Table 7. Bandgap of some solids
Material	Eg (eV)
NaBa₄Ge₃S₁₀Cl	3.49
BaCdGeSe₄	1.77